{"formula": "Ca0.98Na0.02Al1.98Si2.02O8 (P-1, plagioclase P-1, isothermal, K' fixed at 4)", "source": "experimental", "bulk modulus [GPa]": 84}
{"formula": "BaCO3 (witherite)", "source": "experimental", "bulk modulus [GPa]": 50}